CuInSnS4 (Fd-3m, spinel) was studied experimentally, and its unit cell equals a = 10.5 Å.

As measured, KCaAl3Si3O12(H2O)5 (willhendersonite, triclinic cell, Mayen sample) is found to have a unit cell of a = 9.206 Å.

(Na2SO4)4(H2O2)2NaCl (P4/mnc, powder, deuterated, D:H 0.80:0.20) was studied experimentally, and its unit cell equals a = 10.527 Å, c = 8.408 Å.

Cs2NaGdBr6 (Fm-3m, elpasolite (cubic K2NaAlF6 type)) was studied experimentally, and its unit cell equals a = 11.361 Å.

Eu3Ba5Cu8O18 was studied experimentally, and its unit cell equals a = 3.864 Å, b = 3.888 Å, c = 31.13 Å.

As measured, BaNa4(P3O9)2 is found to have a unit cell of a = 7.313 Å, b = 8.237 Å, c = 7.865 Å.

As measured, Mn7Si12 (Nowotny chimney ladder, tetragonal) is found to have a unit cell of a = 5.52 Å.

SrS (cF8) was studied experimentally, and its unit cell equals a = 6.02 Å.

Cr (Fm-3m, film, fcc, minority areas in UHV-deposited film on GaAs) was studied experimentally, and its unit cell equals a = 3.5 Å.

As measured, NiTe (P63/mmc, powder, NiAs type) is found to have a unit cell of a = 3.964 Å.

As measured, Fe3C (cementite, orthorhombic) is found to have a unit cell of a = 4.524 Å, b = 5.088 Å, c = 6.741 Å.

As measured, TiMo0.25 (Im-3m, β-Ti, 298 K) is found to have a unit cell of a = 3.235 Å.

GeSe was studied experimentally, and its unit cell equals b = 3.83 Å, c = 4.38 Å.

As measured, CaAl2Si2O8 (dmisteinbergite (hexagonal)) is found to have a unit cell of a = 5.1 Å, c = 14.72 Å.

As measured, V3Si is found to have a unit cell of a = 4.712 Å.

Fe2B (I4/mcm, CuAl2 type) was studied experimentally, and its unit cell equals a = 5.11 Å, c = 4.249 Å.